Values from experiment

| formula | extinction coefficient, lab-measured |
|---|---|
| Cr3Si (film, at 590.4 nm, polycrystalline film) | 1.495 |
| C (at 550 nm, graphite) | 1.94 |
| C (film, at 2500 nm, indicative) | 0.025 |
| W (at 633 nm) | 2.9147 |